Values from experiment

compound, source, unit cell
"FeSbBiS4 (garavellite, natural mineral, Sb-rich relative to ideal formula)", lab-measured, "a = 11.439 Å, b = 14.093 Å, c = 3.754 Å"
"Al(UO2)2(PO4)2(OH)(H2O)8 (threadgoldite, monoclinic)", lab-measured, a = 20.25 Å
"Tl2Ba2Ca2Cu3O10 (Tl-2223, nominal formula, Tl:Ba:Ca:Cu = 0.216:0.27:0.324:0.405)", lab-measured, "a = 3.856 Å, c = 35.76 Å"
BiI3 (298 K), lab-measured, "a = 7.519 Å, c = 20.721 Å"
"Au2CuZn (orthorhombic, stacking variant of AuCd type (B19))", lab-measured, "a = 9.007 Å, b = 2.915 Å, c = 4.547 Å"
"UO2(OH)2 (powder, ε, monoclinic)", lab-measured, "a = 6.419 Å, b = 5.518 Å, c = 5.561 Å"
"Pr4Si3S12 (rhombohedral, hexagonal setting)", lab-measured, "a = 19.11 Å, c = 7.93 Å"
Ag3O (P-31m), lab-measured, "a = 5.32 Å, c = 4.95 Å"
"CrSb (P63/mmc, NiAs type)", lab-measured, "a = 4.11 Å, c = 5.47 Å"
"K0.92V10.16O17.08 (hollandite type, monoclinic I2/m, c unique)", lab-measured, "a = 10.979 Å, b = 9.383 Å, c = 2.902 Å"
KTaO3 (perovskite), lab-measured, a = 3.98 Å
La0.9Sr0.1Ga0.8Mn0.2O2.92 (hexagonal axes), lab-measured, "a = 5.518 Å, c = 13.335 Å"
"USnTe (P4/nmm, ZrSiS type)", lab-measured, "a = 4.259 Å, c = 9.132 Å"
CaSO4 (anhydrite), lab-measured, "a = 6.23 Å, b = 6.97 Å, c = 6.98 Å"
"Be2Re (P63/mmc, C14)", lab-measured, "a = 4.345 Å, c = 7.087 Å"
"Na6Al6Si6O24(H2O)4 (P-43m, sodalite (hydrate))", lab-measured, a = 8.88 Å
"AlN (film, strain-free homoepilayer on bulk AlN)", lab-measured, a = 3.112 Å
K2NiAs2, lab-measured, "a = 6.607 Å, b = 13.87 Å, c = 5.745 Å"
"Si12Mg8O30(OH)4(H2O)12 (sepiolite, orthorhombic)", lab-measured, "b = 26.8 Å, c = 13.4 Å"
"Mn5Ga6 (orthorhombic (1/0, 2/1) approximant)", lab-measured, "a = 7.7 Å, b = 12.5 Å, c = 23.6 Å"
NH4CdPO4(H2O) (orthorhombic), lab-measured, "a = 5.825 Å, b = 5.025 Å, c = 8.879 Å"
"LaNi9Mg2 (R-3m, PuNi3 type)", lab-measured, a = 4.886 Å
"La0.5Nd0.15Ca0.35MnO3 (powder, orthorhombic perovskite, 298 K)", lab-measured, "a = 5.45 Å, b = 5.446 Å, c = 7.688 Å"
HgGa2Te4 (cubic), lab-measured, a = 6.005 Å